Experimental results

## RbTiOAsO4 (at 632.8 nm, r13, unclamped, 298 K)
Measured results
Pockels coefficient: 10.8 pm/V

## LiNbO3 (at 633 nm, r22 (r222), unclamped, congruent undoped, 298 K)
Measured results
Pockels coefficient: 6.6 pm/V

## LiNbO3 (r33)
Measured results
Pockels coefficient: 32.2 pm/V